Values from experiment

formula	shear modulus (experimental) [GPa]
Ca3Al2(SiO4)3 (grossular garnet, 1300 K)	93
Mg (torsion modulus, rod axis along given direction, along 44.5 deg from c)	18
Sn (white)	20
Pt	64
Nb (polycrystal, compact niobium, 1270 K)	39
Fe (polycrystal, ingot iron, 99.9% plus)	81
Pb (polycrystal)	6.8
In (I4/mmm, tetragonal, In type)	3.7
Bi (R-3m)	13
CaHPO4(H2O)2 (powder, isotropic compact, extrapolated from high pressure to full density)	24
Ag (along [111])	19
CaMgSi2O6 (diopside, isotropic aggregate value, 298 K)	67
Y	26
Si (323 K)	67
Mo	126
ThO2 (ceramic, 1.7% porosity, 98% purity, sintered at 1850 C, 293 K)	98
KBr (Fm-3m, rock salt, Hill average of single-crystal constants, 293 K)	7.9
Cd (isotropic aggregate, extrapolated to 0 K, averaged literature data, 0 K)	25
Mn (I-43m, A12)	79
Pd (Fm-3m, fcc, annealed)	50
Gd3Ga5O12 (garnet, Hill average of single-crystal stiffnesses, 298 K)	88
NaCl (sqrt(C44(C11-C12)/2) from single-crystal constants, 300 K)	15
Au (298 K)	28
SrTiO3	115
W	157
Cr (Im-3m, polycrystal, bcc)	115
V	48
Ca	8
SrO (Hill average of single-crystal elastic constants, 160 K)	63
LiF	48
Cu0.706Zn0.294 (polycrystal, 70/30 brass by weight, 293 K)	37
Y3Fe5O12 (Ia-3d, garnet, Hill average of single-crystal elastic constants, 293 K)	78